Reported measurements

## NaF
Lab-measured results
Young's modulus: 76 GPa

## Bi (rhombohedral, approximate, varies with texture, 298 K)
Lab-measured results
Young's modulus: 34 GPa